Values from experiment

## Si (interstitial diffusion, for Au)
Lab-measured results
diffusion prefactor D0: 0.00024 cm²/s

## W (0.04% Fe, for Fe, 2200 to 2800 K)
Lab-measured results
diffusion prefactor D0: 11.5 cm²/s

## Sn (for Sb, along [001], 470 to 500 K)
Lab-measured results
diffusion prefactor D0: 79 cm²/s

## Ta (α, for H, 253 to 573 K)
Lab-measured results
diffusion prefactor D0: 0.00044 cm²/s

## Fe (bcc, measured in Fe-1 wt% Be alloy, for Be)
Lab-measured results
diffusion prefactor D0: 5.34 cm²/s

## Si (for Si)
Lab-measured results
diffusion prefactor D0: 1800 cm²/s

## Mg2SiO4 (olivine, M1 site, for Mg, 1573 to 1673 K)
Lab-measured results
diffusion prefactor D0: 1500 cm²/s

## Nb (for Fe, 1663 to 2168 K)
Lab-measured results
diffusion prefactor D0: 0.14 cm²/s

## Fe (Fm-3m, γ (fcc), for B)
Lab-measured results
diffusion prefactor D0: 0.002 cm²/s

## Cu0.708Ni0.188Zn0.104 (polycrystal, for Zn, 1073 to 1313 K)
Lab-measured results
diffusion prefactor D0: 0.36 cm²/s

## Fe (Im-3m, α, interstitial mechanism, for N)
Lab-measured results
diffusion prefactor D0: 0.0047 cm²/s

## Al2O3 (ceramic, tritium, for H, 873 to 1273 K)
Lab-measured results
diffusion prefactor D0: 0.0735 cm²/s